The bandgap is 3.7 eV for ZnLu₂S₄ and 3.18 eV for lutetium(III) sulfide (Lu₂S₃).